MoVC is a metal, with no band gap.

Nb6C5 has a band gap of 0 eV. It is a metal.